formula & method & Curie temperature [K] \\
\hline
YFe1.6Mn0.4 & experiment & 390 \\
DyFe4P12 (Im-3, filled skutterudite) & experiment & 4 \\
Gd0.13Co0.71Mo0.16 (film, ferrimagnetic ordering temperature, rf-sputtered) & experiment & 374 \\
Fe70Cr10P13C7 (amorphous) & experiment & 360 \\
GdAl2 & experiment & 170 \\
Li0.43Ni0.57O (rhombohedral, approximate, partially ordered Li and Ni) & experiment & 200 \\
In1.96Cr0.04O3 (film, dilute magnetic oxide thin film) & experiment & 900 \\
Tb3CoFe3GeO12 & experiment & 348 \\
CsMnCr(CN)6 (Prussian blue analogue, cubic) & experiment & 90 \\
NiFe2O4 & experiment & 858 \\
GdN (film, fewer nitrogen vacancies) & experiment & 69 \\
Ho2Mn2O7 (Fd-3m, pyrochlore) & experiment & 38 \\
NiFe2O4 (trevorite) & experiment & 860 \\
CuCr2Te4 & experiment & 365 \\
Ni54.3Mn25.4Ga20.3 (excess Ni substituted for Ga) & experiment & 325 \\
Sr2CrOsO6 (Fm-3m, double perovskite) & experiment & 725 \\
Pd0.983Fe0.017 & experiment & 89 \\
La0.7Ca0.3MnO3 & experiment & 228 \\
Co1.4Fe0.6P (approximate) & experiment & 286 \\
Cr2S3 (trigonal, ferrimagnetic) & experiment & 110 \\
La1.2Ca1.8Mn2O7 (I4/mmm, ceramic, Sr3Ti2O7 type, from magnetisation at 0.1 T) & experiment & 260 \\
ZrMn2Zn20 (approximate; excess Mn in crystal inferred) & experiment & 20 \\
Sr2CrReO6 (double perovskite, approximate) & experiment & 625 \\
Ca2CrWO6 (double perovskite) & experiment & 161 \\
La0.62Pb0.38MnO3 (first of two determination methods) & experiment & 346 \\
La0.7Ba0.25Na0.05MnO3 & experiment & 317 \\
Dy (ferromagnetic to helimagnetic transition) & experiment & 85 \\
La0.57Nd0.1Sr0.33Mn0.9Sn0.1O3 & experiment & 224 \\
Li0.5Fe2.5O4 (spinel, approximate) & experiment & 890 \\
Fe3C (θ) & experiment & 483 \\
Gd5Si2Ge2 (O(I), extrapolated; O(I) phase field-induced above its structural transition) & experiment & 308 \\
CoPt (P4/mmm, L1_0, ordered) & experiment & 730 \\